When GaN (film, n-type, annealed at 60 C, effective barrier, with Ti) is measured, the Schottky barrier for electrons is 250 meV.

When InP (film, n-type MBE layer, ideality factor 1.1, with Au, 300 K) is measured, the Schottky barrier for electrons is 434 meV.

Researchers measured Si (n-type Si, with WSi2) and found that its Schottky barrier for electrons is 650 meV.

Researchers measured GaAs ((110) face, 1e+17 carriers per cm³, n-type, metal deposited as clusters on Xe buffer layer, about 35 A coverage, approximate metal-independent value, with Ti) and found that its Schottky barrier for electrons is 320 meV.